Laboratory data

## GaPO4 (orthorhombic (pseudotetragonal), metastable modification)
Lab-measured results
unit cell: b = 6.97 Å

## NbS2I2 (NbS2I2 type, triclinic)
Lab-measured results
unit cell: a = 6.8 Å, b = 7.23 Å, c = 6.77 Å